Reported measurements

Experiment gives FeF2 (for Fe) an effective paramagnetic moment of 5.59 μB. Experiments find that NdRu4P12 (Im-3, filled skutterudite, for Nd) has an effective paramagnetic moment of 3.68 μB. Experiments find that Gd2(SO4)3(H2O)8 (mean moment at 300 K, for Gd, 300 K) has an effective paramagnetic moment of 7.81 μB. Experiment gives Na2MnF5 (powder, for Mn) an effective paramagnetic moment of 4.01 μB.